{"formula": "NbBe12 (298 K)", "source": "lab-measured", "formation enthalpy [kcal/mol]": -29.8}
{"formula": "UO3 (298 K)", "source": "lab-measured", "formation enthalpy [kcal/mol]": -302}
{"formula": "Na2PtCl6 (298 K)", "source": "lab-measured", "formation enthalpy [kcal/mol]": -272.1}
{"formula": "TiBr3 (298 K)", "source": "lab-measured", "formation enthalpy [kcal/mol]": -131.4}
{"formula": "Ni(OH)3 (298 K)", "source": "lab-measured", "formation enthalpy [kcal/mol]": -163.2}
{"formula": "Nb2O5 (298 K)", "source": "lab-measured", "formation enthalpy [kcal/mol]": -455.2}
{"formula": "MgCl2 (298 K)", "source": "lab-measured", "formation enthalpy [kcal/mol]": -153.2}
{"formula": "Sb2O3 (298 K)", "source": "lab-measured", "formation enthalpy [kcal/mol]": -166}
{"formula": "CrO2 (298 K)", "source": "lab-measured", "formation enthalpy [kcal/mol]": -140.9}
{"formula": "VN0.465 (298 K)", "source": "lab-measured", "formation enthalpy [kcal/mol]": -31.6}
{"formula": "CaAl2O4 (298 K)", "source": "lab-measured", "formation enthalpy [kcal/mol]": -556.18}
{"formula": "Eu(BrO3)3(H2O)9 (298 K)", "source": "lab-measured", "formation enthalpy [kcal/mol]": -835.3}